Values from experiment

When BaSiO3 (at 486.1 nm, orthorhombic, least principal value) is measured, the refractive index is 1.682. When LiNbO3 (trigonal, along c) is measured, the refractive index is 2.156. When HgO (at 671 nm, montroydite, middle principal value) is measured, the refractive index is 2.5. Researchers measured NaAl3Si3O10(OH)2 (at 589 nm, paragonite, average for natural mineral, middle principal value) and found that its refractive index is 1.601. Researchers measured AlN (film, at 300 nm) and found that its refractive index is 1.89. Researchers measured Cu4Zn8(TeO3)3(OH)18 (P6322, at 589 nm, quetzalcoatlite, in the basal plane) and found that its refractive index is 1.802. Researchers measured Ca5H2(AsO4)4(H2O)5 (P21/c, at 589 nm, vladimirite, least principal value) and found that its refractive index is 1.65. When NaAlSi2O6(H2O) (at 589 nm, analcime, synthetic, mean index) is measured, the refractive index is 1.488. Researchers measured NaAlSi3O8 (at 589 nm, high-temperature albite, least principal value) and found that its refractive index is 1.527. Researchers measured Fe3Mg4Si8O22(OH)2 (at 589 nm, middle principal value) and found that its refractive index is 1.65. When CsBF4 (at 589 nm) is measured, the refractive index is 1.36. Researchers measured Na2Cu(SO4)2(H2O)2 (at 589 nm, kroehnkite, greatest principal value) and found that its refractive index is 1.601. When CaAl2Si2O8 (at 589 nm, anorthite, single listed value) is measured, the refractive index is 1.58. Researchers measured PbF2 (at 1000 nm) and found that its refractive index is 1.75. When Al2SiO5 (at 589 nm, fibrolite (sillimanite), least principal value) is measured, the refractive index is 1.66. Researchers measured CaSO4 (at 589 nm, anhydrite II, least principal value) and found that its refractive index is 1.57. Researchers measured NH4Al(SO4)2(H2O)12 (Pa-3, at 527 nm) and found that its refractive index is 1.4623. Researchers measured ZnCl2 (at 589 nm) and found that its refractive index is 1.687. When Al (at 1000 nm) is measured, the refractive index is 1.991. Researchers measured PbMoO4 (at 589 nm, wulfenite, single value) and found that its refractive index is 2.4. Researchers measured (NH4)2(UO2)2(AsO4)2(H2O)8 (at 589 nm, in the basal plane) and found that its refractive index is 1.611. Researchers measured Al2O3 (ruby, Cr-doped (ruby), in the basal plane) and found that its refractive index is 1.77. When NaCl (rock salt, visible light) is measured, the refractive index is 1.557. Researchers measured K (at 633 nm) and found that its refractive index is 0.051. Researchers measured ZnTe (F-43m, at 520 nm, zincblende) and found that its refractive index is 3.165. When KAg(CN)2 (P-31c, at 589 nm, trigonal (F5_10), along c) is measured, the refractive index is 1.6035. Researchers measured Ge2Sb2Te5 (film, at 405 nm, crystalline, 298 K) and found that its refractive index is 1.6. When Si3N4 (amorphous, film, approximate value) is measured, the refractive index is 1.9. When PbWO4 (at 589 nm, stolzite, mineral, anisotropic) is measured, the refractive index is 2.27. When CuCl2(H2O)2 (at 589 nm, eriochalcite, least principal value) is measured, the refractive index is 1.646. Researchers measured Cr2O3 (at 589 nm, hexagonal, along c) and found that its refractive index is 2.47. When BaF2 (at 1000 nm, wavelength approximate) is measured, the refractive index is 1.47.